Experiment gives Fe (α, bcc) a saturation moment per atom of 2.216 μB. Experiment gives Dy6Mn23 (in applied field of 21 kOe, 4.2 K) a saturation moment per atom of 1.71 μB. Experiment gives Co (hcp) a saturation moment per atom of 1.72 μB. Experiment gives Y1.5Ca1.5Fe3.5Sn1.5O12 (Ia-3d, garnet, saturation moment per formula unit at 0 K, 0 K) a saturation moment per atom of 0.06 μB. Experiments find that ErFe1.85V0.15H3.9 (Fd-3m, MgCu2 type, at 6 T, 3 K) has a saturation moment per atom of 0.413 μB. Experiment gives MnFe2O4 (ferrite) a saturation moment per atom of 0.657 μB. Experiments find that SrRuO3 (Pnma, GdFeO3-type orthorhombic perovskite, approximate) has a saturation moment per atom of 0.32 μB. Experiment gives CuFe2O4 (tetragonal spinel) a saturation moment per atom of 0.186 μB. Experiment gives Co2FeSi a saturation moment per atom of 1.5 μB. Experiments find that Co (extrapolated to 0 K, 0 K) has a saturation moment per atom of 1.72 μB. Experiments find that GdCo3.5Al1.5 (4.2 K) has a saturation moment per atom of 0.665 μB. Experiment gives Sm3Co11B4 (P6/mmm) a saturation moment per atom of 0.27 μB. Experiments find that Co2TiSn (5 K) has a saturation moment per atom of 0.492 μB. Experiments find that Mn11Ge8 (Mn11Cr8 type, ferromagnetic state above 150 K) has a saturation moment per atom of 0.029 μB. Experiments find that Tm3Fe5O12 (Ia-3d, garnet, 0 K) has a saturation moment per atom of 0.06 μB. Experiments find that Co (P63/mmc, hcp) has a saturation moment per atom of 1.716 μB. Experiment gives Fe2.48N (ε) a saturation moment per atom of 0.805 μB. Experiment gives MgFe2O4 (Fd-3m, spinel, about 90% inverse spinel) a saturation moment per atom of 0.157 μB. Experiment gives NdCo4B (P6/mmm, CeCo4B type, 4.2 K) a saturation moment per atom of 0.967 μB. Experiments find that Fe (Im-3m, α, bcc, 0 K) has a saturation moment per atom of 2.218 μB. Experiment gives MnP (MnP type, metamagnetic, in saturating field) a saturation moment per atom of 0.65 μB. Experiments find that MnFe2O4 (Fd-3m, spinel, about 80% normal spinel) has a saturation moment per atom of 0.65 μB. Experiment gives ErCo3B2 (in 15 T field, 4.2 K) a saturation moment per atom of 1.41 μB. Experiment gives NiFe2O4 (Fd-3m, spinel) a saturation moment per atom of 0.317 μB.